For Mg₂In, the band gap is zero. MgF₂'s band gap is around 12.2 eV.